Values from experiment

| composition | saturation moment per atom [μB], measured |
|---|---|
| Fe0.876Pt0.124 (extrapolated to 0 K) | 2.43 |
| RuEu1.5Ce0.5Sr2Cu2O10 (film, c-oriented epitaxial film on SrTiO3, field along hard axis, along c, 5 K) | 0.0235 |
| SmOs2 (P63/mmc, MgZn2 type, 0 K) | 0.067 |
| CrTi3S6 (saturation moment, per intercalated metal atom) | 0.073 |
| Fe5Si3 (P63/mcm, D8_8 (Mn5Si3 type), 0 K) | 0.606 |
| YCo10V2 (I4/mmm, ThMn12 type, average per 3d transition metal atom) | 0.54 |
| Li(Fe0.9Al0.1)5O8 (spinel, 0 K) | 0.284 |
| Ni (from saturation magnetisation, 0 K) | 0.6 |
| Li0.5FeGa1.5O4 (quenched from 900 °C, 78 K) | 0.2 |
| PtMnSb (F-43m, C1_b half-Heusler) | 1.33 |
| Gd2Co7B3 (P6/mmm) | 0.875 |
| Rh1.6Co0.4MnSn (Fm-3m, L2_1 Heusler) | 1.12 |
| Fe (bcc, extrapolated to 0 K, 0 K) | 2.219 |
| Sc0.7575In0.2425 | 0.0341 |
| Y3Ni13B2 (in 5 T, weak ferromagnetism, 5 K) | 0.0139 |
| Co2MnGe | 1.28 |
| CuFe2O4 (Fd-3m, spinel, depends on quenching temperature) | 0.186 |
| PuFe2 (Laves phase, approximate, from approach to saturation fit; 2.09 reached at 13 kOe, 5 K) | 0.867 |
| MgFe2O4 (Fd-3m, spinel, rapidly quenched, partly disordered cations) | 0.319 |
| Dy (P63/mmc, hcp, 0 K) | 10.2 |
| Sm2Co7B3 | 0.307 |
| Zn0.5Mn2.5O4 (spinel) | 0.0871 |
| Fe2VO4 (Fd-3m, spinel, 4.2 K) | 0.109 |
| La(Fe0.807Si0.193)13 (4.2 K) | 1.39 |